Values from experiment

Measurements on Al2O3 (film, Al 2p, oxide component in oxidised AlN film, for Al) yield a core-level binding energy of 75.6 eV.

Measurements on V (3p1/2, for V) yield a core-level binding energy of 37.2 eV.

By experiment, one obtains for K8CeMo12O42 (3d3/2, C 1s = 285 eV, for Mo) a core-level binding energy of 236 eV.

Measurements on Ba (4d5/2, for Ba) yield a core-level binding energy of 90 eV.

Measurements on Ce (4s, for Ce) yield a core-level binding energy of 290 eV.

By experiment, one obtains for Ru (4p3/2, for Ru) a core-level binding energy of 43.2 eV.

By experiment, one obtains for InCl (3d5/2, for In) a core-level binding energy of 444.8 eV.

Measurements on MgO (film, 1s, MgO layer at interface with Co multilayer, for Mg) yield a core-level binding energy of 1303.8 eV.

By experiment, one obtains for MgFe2O4 (Fd-3m, powder, spinel, Mg 1s, whole peak, nanocrystalline powder, for Mg) a core-level binding energy of 1306.1 eV.

Measurements on Cd(OH)2 (O 1s, average of database entries, for O) yield a core-level binding energy of 531.7 eV.

Measurements on Ir (3d3/2, for Ir) yield a core-level binding energy of 2116 eV.

Measurements on Ni3S2 (Ni 2p3/2, for Ni) yield a core-level binding energy of 854.1 eV.

By experiment, one obtains for Te (3d3/2, for Te) a core-level binding energy of 582.4 eV.

By experiment, one obtains for K2Hg(SCN)4 (4f7/2, for Hg) a core-level binding energy of 101.8 eV.

By experiment, one obtains for C (graphite, 1s, for C) a core-level binding energy of 284.35 eV.

By experiment, one obtains for NaBr (2p, for Na) a core-level binding energy of 30.8 eV.

By experiment, one obtains for ZnO (film, Zn 2p3/2, for Zn) a core-level binding energy of 1022.6 eV.

By experiment, one obtains for FeO (1s, for O) a core-level binding energy of 530.1 eV.

Measurements on TiO (film, Ti 2p3/2, minor component of native passive layer on Ti6Al4V film, for Ti) yield a core-level binding energy of 454.8 eV.

By experiment, one obtains for Sn (Sn 3d5/2, for Sn) a core-level binding energy of 484.87 eV.

Measurements on CaF2 (3p, relative to vacuum, charging corrected, for Ca) yield a core-level binding energy of 30.6 eV.

By experiment, one obtains for Bi (4f7/2, for Bi) a core-level binding energy of 157.1 eV.

By experiment, one obtains for Si (2p, for Si) a core-level binding energy of 99.8 eV.

Measurements on Ag (4p1/2, for Ag) yield a core-level binding energy of 62 eV.